Measured properties

BaTiO3 (tetragonal, 296 K) | experimental | piezoelectric coefficient e15 34.2 C/m²
CdS (hexagonal, class 6mm) | experimental | piezoelectric coefficient e15 -0.21 C/m²
ZnO (P63mc, wurtzite) | experimental | piezoelectric coefficient e15 -0.45 C/m²
AlN (hexagonal (6mm)) | experimental | piezoelectric coefficient e15 -0.48 C/m²
BaTiO3 | experimental | piezoelectric coefficient e15 32.6 C/m²
ZnO (P63mc, wurtzite) | experimental | piezoelectric coefficient e15 -0.48 C/m²
ZnO (hexagonal, class 6mm) | experimental | piezoelectric coefficient e15 -0.48 C/m²
BaTiO3 (transversely isotropic constant set, poling along 3) | experimental | piezoelectric coefficient e15 11.6 C/m²